Another example is Ga4B2O9, with a band gap of 4.46 eV. UB12 is a metal (Eg = 0 eV).